compound	piezoelectric coefficient d31 (experimental) [pC/N]
BaTiO3 (ceramic, tetragonal perovskite, polarized ceramic, 298 K)	-50
Ba0.917Ca0.083TiO3 (ceramic, tetragonal perovskite, poled ceramic)	-58
BaTiO3 (P4mm, tetragonal, [111]-poled engineered domains, 12 um domain size, along [111])	-137.6
Na0.5Bi4.5Ti4O15 (ceramic, 0.1 Mn-doped, hot-forged, grain-oriented (F = 0.98))	-2.8
Bi2ZnB2O7 (orthorhombic, 298 K)	2.5
ZnO	-5.43
Na0.5K0.5NbO3 (ceramic, hot pressed or air fired, 298 K)	-32
Pb0.988(Ti0.48Zr0.52)0.976Nb0.024O3 (ceramic, poled ceramic)	-171
BaTiO3 (tetragonal, effective, [111]-poled multidomain, 5.5 um domains, along [111], 298 K)	-230
PbNi0.1667Nb0.3333Ti0.35Zr0.15O3 (ceramic, converse effect at 1 kV/mm, printed as magnitude)	-500
Pb(Mg0.3333Nb0.6667)0.125Zr0.44Ti0.435O3 (ceramic, poled ceramic)	-106
BaTiO3 (tetragonal, [111]-poled multidomain, 12 um domains, along [111], 298 K)	-137.6
Bi0.47Na0.47Ba0.06TiO3 (ceramic, perovskite, poled; magnitude only)	40
Pb0.8Sr0.2Nb2O6 (ceramic)	-43.4
Ba0.917Ca0.083TiO3 (ceramic, poled, low signal, 298 K)	-58
LiNbO3 (R3c)	-0.85